Reported measurements

compound	elastic constant C44 (measured) [GPa]
Cu0.829Zn0.171 (300 K)	71.5
Cu (Fm-3m, fcc)	75.7
MgAl2O4 (Fd-3m, spinel)	156.5
MgSiO3 (protoenstatite, 298 K)	81
AgCl (cerargyrite, 298 K)	6.25
NH4H2PO4	8.6
BN (F-43m, zincblende)	480
FeSiO3 (ferrosilite, 298 K)	59
Al4SiO8 (mullite, rounded value, 298 K)	110
Mg0.8Fe0.2SiO3 (orthorhombic pyroxene, 298 K)	82.8
GaP (F-43m, zinc blende)	71.43
Ag0.9693Mg0.0307	46